Reported measurements

| compound | optical gap [eV], measured |
|---|---|
| CdTe (film, cubic, as-deposited, electroplated at 75 C, Tauc plot) | 1.52 |